{"formula": "FeCl2 (298 K)", "source": "lab-measured", "formation enthalpy [kJ/mol]": -342.3}
{"formula": "VC0.88 (cubic)", "source": "lab-measured", "formation enthalpy [kJ/mol]": -102}
{"formula": "XeO3 (solid, 298 K)", "source": "lab-measured", "formation enthalpy [kJ/mol]": 402}
{"formula": "KAlH4 (298 K)", "source": "lab-measured", "formation enthalpy [kJ/mol]": -183.7}
{"formula": "MgCl2 (298 K)", "source": "lab-measured", "formation enthalpy [kJ/mol]": -641.1}
{"formula": "Al2Si2O5(OH)4 (halloysite, 298 K)", "source": "lab-measured", "formation enthalpy [kJ/mol]": -4114}
{"formula": "KClO3 (298.15 K)", "source": "lab-measured", "formation enthalpy [kJ/mol]": -397.73}
{"formula": "SnI2", "source": "lab-measured", "formation enthalpy [kJ/mol]": -159}
{"formula": "V5Si3 (298 K)", "source": "lab-measured", "formation enthalpy [kJ/mol]": -393}
{"formula": "Cu3SbSe4 (298 K)", "source": "lab-measured", "formation enthalpy [kJ/mol]": -178.6}
{"formula": "ZrZn2 (298 K)", "source": "lab-measured", "formation enthalpy [kJ/mol]": -148}
{"formula": "ScCl3", "source": "lab-measured", "formation enthalpy [kJ/mol]": -900.8}
{"formula": "CuFeO2 (hexagonal, 298 K)", "source": "lab-measured", "formation enthalpy [kJ/mol]": -513}
{"formula": "CdO (298 K)", "source": "lab-measured", "formation enthalpy [kJ/mol]": -259.6}
{"formula": "MgI2 (trigonal)", "source": "lab-measured", "formation enthalpy [kJ/mol]": -364}
{"formula": "ZrCl4", "source": "lab-measured", "formation enthalpy [kJ/mol]": -981.8}